## MgGeO3 (orthopyroxene)
Measured results
unit cell: a = 18.661 Å, b = 8.954 Å, c = 5.346 Å

## Ti2.5Sb (P42/mmc, tetragonal, Ti2Bi type)
Measured results
unit cell: a = 4.01 Å, c = 14.5 Å

## Pu2C3 (I-43d, Pu2C3 type, body-centred cubic)
Measured results
unit cell: a = 8.131 Å

## Ho (hcp)
Measured results
unit cell: a = 3.578 Å

## Ni (Fm-3m, fcc)
Measured results
unit cell: a = 3.54 Å

## CuAl2 (Ω (face-centred orthorhombic), precipitate in Al alloy matrix)
Measured results
unit cell: a = 4.96 Å, b = 8.59 Å, c = 8.48 Å

## AlO(OH) (böhmite (γ))
Measured results
unit cell: a = 3.69 Å, b = 12.23 Å, c = 2.86 Å

## LaCrO3 (orthorhombic perovskite)
Measured results
unit cell: a = 5.479 Å, b = 5.516 Å, c = 7.756 Å

## Zn4(Si2O7)(OH)2(H2O) (hemimorphite)
Measured results
unit cell: a = 8.367 Å, b = 10.73 Å, c = 5.115 Å

## Pb8O2(OH)2(CO3)5 (P63/mmc, somersetite)
Measured results
unit cell: a = 5.243 Å, c = 40.624 Å

## PbBi4Se0.7Te6.3 (trigonal, annealed at 500 C and quenched)
Measured results
unit cell: a = 4.38 Å, c = 23.9 Å

## Pr3Ni13B2 (P6/mmm, 298 K)
Measured results
unit cell: a = 5.019 Å

## Sr3GeSb2Se8 (orthorhombic)
Measured results
unit cell: a = 12.633 Å, b = 4.301 Å, c = 28.693 Å

## K2S2O6 (K1_1 type)
Measured results
unit cell: a = 9.8 Å, c = 6.3 Å

## Cr2GaN (hexagonal)
Measured results
unit cell: c = 12.7 Å

## Ba10(PO4)6S (P-3, apatite)
Measured results
unit cell: a = 10.252 Å, c = 7.659 Å

## NaBi3O4I2 (I4/mmm, LiBi3O4Cl2 type)
Measured results
unit cell: a = 3.998 Å, c = 13.34 Å

## LiZnP (F-43m, zincblende)
Measured results
unit cell: a = 5.76 Å

## FeVO3 (R-3, ilmenite)
Measured results
unit cell: a = 5.026 Å, c = 13.735 Å

## FeRh (Pm-3m, CsCl, ferromagnetic phase, above about 350 K)
Measured results
unit cell: a = 2.997 Å

## Ti5Sb3 (orthorhombic oP32)
Measured results
unit cell: c = 7.135 Å

## BeAl2O4 (chrysoberyl)
Measured results
unit cell: b = 9.39 Å, c = 5.47 Å

## NaFeO2 (P41212, powder, γ, 1273 K)
Measured results
unit cell: a = 5.621 Å, c = 7.365 Å

## Al2S3 (P61)
Measured results
unit cell: a = 6.491 Å, c = 17.169 Å

## Tl2Ba2Ca2Cu3O10 (2223, tetragonal)
Measured results
unit cell: a = 3.85 Å

## CaWO4 (I41/a, powder, scheelite)
Measured results
unit cell: a = 5.24 Å, c = 11.35 Å

## Mg (hexagonal, 298 K)
Measured results
unit cell: a = 3.209 Å, c = 5.21 Å

## CuInSnSe4 (film, sphalerite cell, spray-pyrolysed)
Measured results
unit cell: a = 5.69 Å

## YOF (tetragonal)
Measured results
unit cell: a = 3.91 Å, c = 5.431 Å

## Tb6Mn23H23
Measured results
unit cell: a = 13.017 Å

## Pb3P2S8 (cubic)
Measured results
unit cell: a = 10.939 Å

## OsTe2 (pyrite type)
Measured results
unit cell: a = 6.382 Å